Values from experiment

Experiments find that Al (isotropic average) has a transverse speed of sound of 3.13 km/s. Experiments find that Mg1.7Fe0.22SiH0.16O4 (Fd-3m, ringwoodite, hydrous, about 1 wt% H2O; isotropic average from moduli, 298 K) has a transverse speed of sound of 5.31 km/s. Experiments find that Mg0.88Fe0.12SiO3 (orthopyroxene) has a transverse speed of sound of 4.7 km/s. Experiments find that URu2Si2 (tetragonal, polarised along c, along a, 298 K) has a transverse speed of sound of 3.1 km/s. Experiments find that Ge (Fd-3m, diamond, TA1 mode, along [110]) has a transverse speed of sound of 2.76 km/s. Experiments find that SiO2 (quartz, quasi-shear, polarised along [010], along [100], 293 K) has a transverse speed of sound of 3.2978 km/s. Experiment gives MgAl2O4 (spinel, along [111], 298 K) a transverse speed of sound of 5 km/s. Experiments find that AlB12 has a transverse speed of sound of 8 km/s. Experiments find that CaGeO3 (polycrystal, cubic, sample density 4.87 g/cm3) has a transverse speed of sound of 4.59 km/s. Experiment gives Fe (α, polarized along [1-10], along [110], 293 K) a transverse speed of sound of 2.46 km/s. Experiment gives SiO2 (quartz) a transverse speed of sound of 4.03 km/s. Experiment gives CrFeCoNi (polycrystal, fcc) a transverse speed of sound of 3.22 km/s.